Measured properties

compound & method & breakdown field [kV/cm] \\
\hline
Ba0.7Bi0.3Ti0.7Sc0.3O3 (film, tape-cast thick film) & experiment & 730 \\
Ca0.5Sr0.5Ti0.9Zr0.1O3 (ceramic) & experiment & 390 \\
Al2O3 (R-3c, ceramic, α, 60 Hz AC rms, 0.02 cm thick, 99.9% pure, grain size 1-6 um) & experiment & 314.9 \\
Na0.5Bi0.5TiO3 (ceramic, approximate, undoped) & experiment & 100 \\